When Mg0.50Fe2.50O4 (298 K) is measured, the magnetic anisotropy constant is -0.0058 MJ/m³. When NiFe2O4 (K1, approximate) is measured, the magnetic anisotropy constant is -0.0069 MJ/m³. When Co (uniaxial constant Ku1, 293 K) is measured, the magnetic anisotropy constant is 0.43 MJ/m³. Researchers measured Fe3O4 (K1, 293 K) and found that its magnetic anisotropy constant is -0.0118 MJ/m³. When Fe2.82Ti0.18O4 (titanomagnetite, K1, 290 K) is measured, the magnetic anisotropy constant is -0.0192 MJ/m³. Researchers measured Mg0.94Fe2.06O4 (high saturation magnetisation sample, 77 K) and found that its magnetic anisotropy constant is -0.0153 MJ/m³. When CoPt (P4/mmm, AuCu type, fully ordered, single domain variant, annealed at 750 C in a field) is measured, the magnetic anisotropy constant is 4.3 MJ/m³. When BaFe12O19 (K1, easy axis c) is measured, the magnetic anisotropy constant is 0.33 MJ/m³. Researchers measured Ni0.796Fe0.204 (furnace cooled, more nearly disordered, 298 K) and found that its magnetic anisotropy constant is -0.001 MJ/m³. Researchers measured Ni49.7Mn29.3Ga21.0 (10M martensite, nominal ingot composition, actual varies along ingot; easy axis c) and found that its magnetic anisotropy constant is 0.185 MJ/m³. Researchers measured Co0.7Zn0.3Fe2O4 (393 K) and found that its magnetic anisotropy constant is -0.0041 MJ/m³. When Co17Yb2 (298 K) is measured, the magnetic anisotropy constant is -0.38 MJ/m³.